{"formula": "Ti (polycrystal, β, lower-energy term of two, for P, 1223 to 1873 K)", "source": "experimental", "activation energy of diffusion [kcal/mol]": 24.1}
{"formula": "ZrC (for C, 2273 to 3133 K)", "source": "experimental", "activation energy of diffusion [kcal/mol]": 78.7}
{"formula": "Nb (polycrystal, for Co, 1773 to 2373 K)", "source": "experimental", "activation energy of diffusion [kcal/mol]": 70.5}
{"formula": "Ti (polycrystal, β, first of two listed Arrhenius terms, for Fe, 1173 to 1873 K)", "source": "experimental", "activation energy of diffusion [kcal/mol]": 31.6}